{"formula": "PbSe (cubic)", "source": "measured", "melting point [°C]": 1080}
{"formula": "GeCl4", "source": "measured", "melting point [°C]": -49.7}
{"formula": "KNbO3 (incongruent)", "source": "measured", "melting point [°C]": 1070}
{"formula": "FeF2 (P42/mnm, rutile type)", "source": "measured", "melting point [°C]": 1100}
{"formula": "KI", "source": "measured", "melting point [°C]": 681.8}
{"formula": "GeTe (cubic)", "source": "measured", "melting point [°C]": 725}
{"formula": "PdF2 (tetragonal)", "source": "measured", "melting point [°C]": 952}
{"formula": "Hg2K", "source": "measured", "melting point [°C]": 278}
{"formula": "SO3 (α)", "source": "measured", "melting point [°C]": 62.2}
{"formula": "Lu", "source": "measured", "melting point [°C]": 1662}
{"formula": "YbCl3", "source": "measured", "melting point [°C]": 857}
{"formula": "Pd2Be (incongruent (peritectic))", "source": "measured", "melting point [°C]": 1090}